Researchers measured Rb2Cu3Cl5 (incongruent) and found that its melting point is 190 °C. When VN (cubic, approximate) is measured, the melting point is 2050 °C. Researchers measured InSb (F-43m, zincblende) and found that its melting point is 525 °C. Researchers measured RbCN and found that its melting point is 599 °C. When NH4Al(SO4)2(H2O)12 is measured, the melting point is 93.5 °C. Researchers measured CeB4 and found that its melting point is 2400 °C. Researchers measured K3HoF6 (α) and found that its melting point is 960 °C. When BaSi2O5 (incongruent) is measured, the melting point is 1420 °C. Researchers measured BN and found that its melting point is 2970 °C. Researchers measured Ta (polycrystal, commercially pure) and found that its melting point is 3000 °C. When Pt0.552Rh0.448 (composition converted from wt%) is measured, the melting point is 1925 °C. Researchers measured Ca(NO3)2(H2O)4 and found that its melting point is 47 °C. When LiF is measured, the melting point is 854 °C. Researchers measured ZrN and found that its melting point is 2955 °C. When PbTeO3 (congruent) is measured, the melting point is 566 °C. Researchers measured VO and found that its melting point is 1830 °C.